PbTl₂ is a metallic conductor, and has no band gap.

The band gap in TlFeTe₂ amounts to around 0.42 eV.